Reported measurements

Bi4Ti3O12 (photocatalyst sample) by measurement -> band gap 2.9 eV
Fe2O3 (γ) by measurement -> band gap 2.0 eV
AgInS2 (I-42d, chalcopyrite, 298 K) by measurement -> band gap 2.0 eV
Cu2O (series limit of exciton lines, low temperature, optical absorption) by measurement -> band gap 2.2 eV
PbTe (Fm-3m, rocksalt, direct, at L point, 300 K) by measurement -> band gap 0.3 eV
ZnO (direct, approximate) by measurement -> band gap 3.4 eV
Se (298 K) by measurement -> band gap 2.0 eV
Cs2Au2I6 by measurement -> band gap 1.3 eV
In2Te3 (high-temperature, sphalerite, 298 K) by measurement -> band gap 1.0 eV
Y3Fe5O12 (Ia-3d, garnet) by measurement -> band gap 2.8 eV
GaAs (F-43m, zincblende, direct, 4 K) by measurement -> band gap 1.5 eV
KF by measurement -> band gap 10.8 eV
AlSb (indirect (X minimum), extrapolated to 0 K, 0 K) by measurement -> band gap 1.7 eV
SrTiO3 (perovskite, indirect, approximate) by measurement -> band gap 3.2 eV
Se (gray) by measurement -> band gap 1.8 eV
BaTiO3 by measurement -> band gap 3.1 eV
Pb0.8Sn0.2Te (Fm-3m, NaCl type, direct, at L point, 77 K) by measurement -> band gap 0.1 eV
CdTe (approximate, low-temperature context) by measurement -> band gap 1.6 eV
Si (298 K) by measurement -> band gap 1.1 eV
SbSI (ferroelectric, indirect, light polarised parallel to c, indirect absorption edge analysis, along c, 233 K) by measurement -> band gap 2.0 eV
SnS2 (n-type, few-layer 2D material) by measurement -> band gap 2.2 eV
Zn0.85Mg0.15O (film) by measurement -> band gap 3.5 eV
CdTe (F-43m, zincblende, direct, 300 K) by measurement -> band gap 1.4 eV
Rb2Sn2S8 (β, orthorhombic) by measurement -> band gap 2.2 eV
Tl2GeS3 by measurement -> band gap 2.3 eV
LaOCuTe (P4/nmm, ZrCuSiAs type, direct) by measurement -> band gap 2.3 eV
InAs0.82Sb0.18 (polycrystal, n-type, extrapolated to 0 K, electrical measurements, 0 K) by measurement -> band gap 0.3 eV
ZnS (F-43m, zincblende, direct, 298 K) by measurement -> band gap 3.6 eV
CdSe (300 K) by measurement -> band gap 1.7 eV
SiC (P63mc, 6H, indirect, cryogenic temperature) by measurement -> band gap 3.0 eV
P (Cmce, black phosphorus, direct, bulk) by measurement -> band gap 0.3 eV
SnO by measurement -> band gap 0.7 eV